[measured] Cu (atomisation enthalpy): cohesive energy = 338 kJ/mol